[experimental] Fe (fcc, for Fe): activation energy of diffusion = 269 kJ/mol
[experimental] Cr (polycrystal, for Fe, 1518 to 1686 K): activation energy of diffusion = 332 kJ/mol
[experimental] Ge (for Ge): activation energy of diffusion = 300 kJ/mol
[experimental] Nb (for Co): activation energy of diffusion = 295 kJ/mol